Measured properties

[measured] Cs3Cu2Cl5 (shortest Cu-Cl bond, for Cu-Cl): bond length = 2.262 Å
[measured] CuFe2(SO4)4(H2O)6 (P21/c, ransomite, shortest Cu-O, to water oxygen, for Cu-O): bond length = 1.955 Å